Hg (rhombohedral) | experimental | bulk modulus 32.2 GPa
KI | experimental | bulk modulus 11.7 GPa
EuO (Fm-3m) | experimental | bulk modulus 107 GPa
Na (isothermal) | experimental | bulk modulus 6.8 GPa
Sm (R-3m, rhombohedral) | experimental | bulk modulus 33 GPa
MgO (polycrystal, cubic, 293 K) | experimental | bulk modulus 154 GPa
NaF (isothermal) | experimental | bulk modulus 45.7 GPa
Al2O3 (ceramic, isothermal, reduced from shock compression) | experimental | bulk modulus 253.2 GPa
Al68.7Pd21.7Mn9.6 (quasicrystal) | experimental | bulk modulus 129 GPa
BaSO4 | experimental | bulk modulus 58 GPa
ZrCo2 | experimental | bulk modulus 153 GPa
La0.75Fe3CoSb12 (Im-3, skutterudite, 98% dense, 298 K) | experimental | bulk modulus 84 GPa